[measured] Al (polycrystal, wire): melting point = 660 °C